Reported measurements

formula & method & Curie temperature [K] \\
\hline
Ni93.5Co0.9W5.05 (polycrystal) & experiment & 400 \\
Zr0.7Nb0.3Fe2 (approximate) & experiment & 327 \\
Gd0.5Dy0.5 & experiment & 226 \\
YMn0.2Fe0.8O2.8F0.2 & experiment & 620 \\
Sr1.95Na0.02FeMoO6 (I4/m, polycrystal, double perovskite, tetragonal I4/m, 83.57% Fe/Mo order, Na content by ICP) & experiment & 424 \\
NdMnSi2 (TbFeSi2 type, Nd sublattice ordering only; Mn sublattice orders far higher) & experiment & 40 \\
Er0.90Tb0.10 & experiment & 25 \\
GdNi3 (R-3m, polycrystal, NbBe3 type) & experiment & 114 \\
Y2CrMnO6 (Pnma) & experiment & 75 \\
Dy (from helical phase) & experiment & 85 \\
La0.85Li0.15Mn0.7Ti0.3O3 & experiment & 60 \\
CrBr3 (R-3, BiI3 type) & experiment & 32 \\
ErTiO3 (Pnma, GdFeO3 type) & experiment & 40 \\
La0.78Ca0.22MnO3 (approximate) & experiment & 190 \\
CoRh1.5Cr0.5S4 (approximate) & experiment & 50 \\
Cu0.9Zn0.3Fe1.8O4 (heated in air, quenched) & experiment & 463 \\
FePd (Fm-3m, disordered fcc, atomically disordered) & experiment & 700 \\
GdAg0.5In0.5 & experiment & 111 \\
Ni0.95W0.05 & experiment & 335 \\
Mg0.8Zn0.2Fe2O4 (ceramic, spinel, combustion-synthesised, sintered at 900 C) & experiment & 550 \\
NpAl2 (cubic) & experiment & 56 \\
MnSi (P213, B20, helical magnetic order) & experiment & 29 \\
Er0.85Th0.15 (P63/mmc, hcp, to c-axis ferromagnet) & experiment & 46 \\
GdN & experiment & 67 \\